Experiment gives Al2O3 (R-3c, ceramic, α, implant grade, >99.7% purity, 3.6 um grains) a Vickers hardness of 2400 kgf/mm².